Laboratory data

composition, source, linear thermal expansion coefficient [10⁻⁶/K]
"TiO2 (ceramic, not stated whether mean up to T, 773 K)", measured, 7.3
"HgS (trigonal, in the basal plane, 293 to 473 K)", measured, 18
"Sc2(WO4)3 (powder, orthorhombic, intrinsic, from cell volume, 10 to 450 K)", measured, -2.2
Pr (600 K), measured, 5.8
LaCr0.7Mg0.05Al0.25O3, measured, 9.8
"CsBr (Pm-3m, CsCl structure, 600 K)", measured, 59
"VO2 (P42/mnm, rutile, high-temperature, along c, 339 to 360 K)", measured, 30
"Be (98.9% pure, 293 to 673 K)", measured, 15
"NpO2 (Fm-3m, fluorite, 293 to 1273 K)", measured, 11
"SiO2 (amorphous, fused silica)", measured, 0.41
"C (monolayer, graphene, graphene on SiO2 substrate, in the basal plane, 298 K)", measured, -8
TiN (mean coefficient), measured, 9.4